Reported measurements

ThO2 (ceramic, porosity 1.7%, density 9530 kg/m3, 1073 K) | experimental | shear modulus 79.44 GPa